Measured properties

Task: give the experimental result for Co (at 632.8 nm).
Answer: refractive index 1.96

Task: give the experimental result for La7Na3Ti12O36 (at 2.2e+06 nm, millimetre-wave).
Answer: refractive index 9.3

Task: give the experimental result for CuSeO4(H2O)5 (at 589 nm, greatest principal value).
Answer: refractive index 1.565

Q: What refractive index has been measured for CaWO4 (long-wavelength electronic limit n_inf, extrapolated, along c)?
A: 1.898.

Q: What refractive index has been measured for Ca1.98Na0.015Al1.985Fe0.94Mn0.02Mg0.025Si3.06O12(OH) (at 589 nm, epidote, natural, greatest principal value)?
A: 1.776.

Q: What refractive index has been measured for SrTiO3?
A: 2.3.

Q: What refractive index has been measured for C (Fd-3m, film, at 4000 nm, diamond)?
A: 2.38.

Task: give the experimental result for TiO2 (P42/mnm, at 589 nm, rutile, mean over optical directions).
Answer: refractive index 2.711

Task: give the experimental result for Fe2Si4O10(OH)2 (C2/m, at 589 nm, ferripyrophyllite, least principal value).
Answer: refractive index 1.66

Q: What refractive index has been measured for H4Ca(TeO3)3 (at 589 nm, carlfriesite, greatest principal value)?
A: 2.19.

Task: give the experimental result for Ni(OH)2 (at 589 nm, in the basal plane).
Answer: refractive index 1.76

Task: give the experimental result for NaCaAlSi2O7 (at 589 nm, tetragonal, in the basal plane).
Answer: refractive index 1.58

Task: give the experimental result for W (film, at 1100 nm).
Answer: refractive index 3.13

Q: What refractive index has been measured for CdS (at 10000 nm, hexagonal 6mm, along c)?
A: 2.3.

Q: What refractive index has been measured for ThO2 (film, at 215 nm, 74.3 nm thick film)?
A: 2.032.

Task: give the experimental result for Xe (film, at 632.8 nm, solid, multilayer film condensed on Ag(111), 50 K).
Answer: refractive index 1.48

Task: give the experimental result for Ca6Al2(CO3)3(OH)12(H2O)26 (at 589 nm, ettringite type (AFt), along c).
Answer: refractive index 1.456

Task: give the experimental result for CaTiOSiO4 (at 589 nm, titanite, natural, 0.40% Fe2O3, 0.27% Al2O3, least principal value).
Answer: refractive index 1.95

Task: give the experimental result for MnBePO4(OH) (at 589 nm, vayrynenite, least principal value).
Answer: refractive index 1.64

Q: What refractive index has been measured for TeO2 (at 630 nm, tetragonal)?
A: 2.3.

Q: What refractive index has been measured for FeAl2O4 (at 589 nm, hercynite)?
A: 1.8.

Task: give the experimental result for LiIO3 (at 532 nm, in the basal plane).
Answer: refractive index 1.898

Task: give the experimental result for Pb3O4 (at 589 nm, minium, single value listed for anisotropic crystal).
Answer: refractive index 2.42

Task: give the experimental result for PbSO4PbO (monoclinic, middle principal value).
Answer: refractive index 1.99